Values from experiment

Pb(Mg0.2133Nb0.4267Ti0.36)O3 (ceramic) by measurement -> piezoelectric coefficient d33 620 pC/N
PbZr0.52Ti0.48O3 (film, effective, unpoled sol-gel film on Pt/Si, maximum at 4 V dc bias, along c) by measurement -> piezoelectric coefficient d33 105 pC/N
K0.475Na0.475Li0.05Nb0.95Ta0.05O3 (ceramic, perovskite, poled ceramic, 298 K) by measurement -> piezoelectric coefficient d33 195 pC/N
BaTiO3 (ceramic, perovskite, poled ceramic) by measurement -> piezoelectric coefficient d33 190 pC/N